Experimental results

Task: give the experimental result for CdS (cyclotron mass at 117 meV photon energy, B perpendicular to c).
Answer: electron mass 0.16 m_e

Q: What electron mass has been measured for Hg0.3Cd0.7Te?
A: 0.067 m_e.

Task: give the experimental result for GaN (from 1s-2p± splitting of shallow donors, 4 K).
Answer: electron mass 0.22 m_e

Q: What electron mass has been measured for InAs (cubic, Gamma valley, low temperature)?
A: 0.026 m_e.

Q: What electron mass has been measured for InSb?
A: 0.014 m_e.

Task: give the experimental result for InAs (F-43m, zincblende, conductivity, 300 K).
Answer: electron mass 0.027 m_e

Task: give the experimental result for CuCl.
Answer: electron mass 0.41 m_e

Task: give the experimental result for Si (density-of-states, all six valleys).
Answer: electron mass 1.1 m_e

Q: What electron mass has been measured for GaN (hexagonal)?
A: 0.19 m_e.

Task: give the experimental result for Si (Fd-3m, diamond, density-of-states, 4 K).
Answer: electron mass 1.1 m_e

Task: give the experimental result for AlAs (X valley, recommended value, transverse).
Answer: electron mass 0.22 m_e

Q: What electron mass has been measured for AlSb (density-of-states, X minima, including all 3 valleys)?
A: 0.84 m_e.